Researchers measured W0.99Re0.01 (polycrystal, unimplanted, 200-300 nm depth) and found that its nanoindentation hardness is 6 GPa.
When Ca5(PO4)3OH (film, hydroxyapatite, approximate, on untreated Ti) is measured, the nanoindentation hardness is 10 GPa.
Researchers measured TiN (film, cathodic arc PVD, 2 um on stainless steel) and found that its nanoindentation hardness is 44 GPa.
Researchers measured C0.70H0.27 (amorphous, film, hydrogenated amorphous carbon, PECVD above 500 C, low ion energy, sp2 rich; composition in atomic fractions, 3% unassigned) and found that its nanoindentation hardness is 1.8 GPa.
Researchers measured Bi0.9Gd0.1FeO3 (film, pseudo-cubic perovskite, polycrystalline film on Pt-buffered glass) and found that its nanoindentation hardness is 8.3 GPa.
When BiFeO3 (film, rhombohedral, polycrystalline film on Pt-buffered glass) is measured, the nanoindentation hardness is 5.9 GPa.
Researchers measured Au (film, polycrystalline, on Si substrate, 298 K) and found that its nanoindentation hardness is 1 GPa.
When C (amorphous, film, amorphous carbon (a-C), cathodic arc film, pulsed bias, highest value, approximate, over 50% sp3, 298 K) is measured, the nanoindentation hardness is 45 GPa.
Researchers measured Ce0.45Nd0.45Fe3.5Co0.5Sb12 (polycrystal, hot-pressed) and found that its nanoindentation hardness is 5.6 GPa.
When Ti0.70Cr0.30N (film, vacuum-arc coating, 1.5 kV pulsed bias) is measured, the nanoindentation hardness is 29 GPa.
When TiB2 (film, columnar-grained coating) is measured, the nanoindentation hardness is 34 GPa.
Researchers measured Cu4Al3 (polycrystal, ζ, 500 mN load) and found that its nanoindentation hardness is 8.2 GPa.